Experimental results

CdI2 (3d5/2, for I) | experimental | core-level binding energy 619.2 eV
Rh (4p, for Rh) | experimental | core-level binding energy 48 eV
Ba0.9Sr0.1Mn0.7Cu0.3O3 (Cu 2p3/2, deconvoluted Cu(II) strong-interaction component, nominal composition, for Cu) | experimental | core-level binding energy 933.2 eV
SeO2 (Se 3d (3/2, 5/2 unresolved), for Se) | experimental | core-level binding energy 59.1 eV
Ga2O3 (film, 2p3/2, film grown by photoelectrochemical oxidation of GaN, trace P, for Ga) | experimental | core-level binding energy 1118.9 eV
Pr (O1, for Pr) | experimental | core-level binding energy 38 eV
KAl3Si3O10(OH)2 (muscovite, 2p, for Al) | experimental | core-level binding energy 74.25 eV
Ga (3p1/2, relative to Fermi level, for Ga) | experimental | core-level binding energy 107.3 eV
Cr(OH)3 (2p3/2, for Cr) | experimental | core-level binding energy 577.4 eV
Ba0.9Mg0.1Mn0.7Cu0.3O3 (O 1s, lattice oxygen component, nominal composition, for O) | experimental | core-level binding energy 528.7 eV
TiO2 (O 1s, under alkyl phosphate monolayer, aliphatic C 1s at 285.0 eV, for O) | experimental | core-level binding energy 530.1 eV
Ta (5s, for Ta) | experimental | core-level binding energy 69.7 eV